Experimental results

composition	elastic constant C44 (measured) [GPa]
V2O3 (trigonal, 293 K)	80
TlBr (450 K)	6.1
NiSO4(H2O)6 (tetragonal, 298 K)	11.56
Ho	25.9
InAs (4 K)	39.24
NaCl (cubic, 298 K)	12.9
Zn (P63/mmc, hcp, 670 K)	26.67
UBe13 (298 K)	134
Ti0.9064Cr0.0936 (β (bcc), brine quenched)	42.7
CaWO4 (tetragonal, 298 K)	33.5
InSb (F-43m, zincblende)	30
Li2SO4(H2O) (monoclinic, point group 2, constant electric field)	14